## Fe2SiO4
Experimental results
melting point: 1217 °C

## Pd (99.99% purity)
Experimental results
melting point: 1552 °C

## LaCl3 (P63/m, Ce-doped, 10 mol%)
Experimental results
melting point: 859 °C

## ZrBr4 (under pressure, sublimes at 356 C)
Experimental results
melting point: 450 °C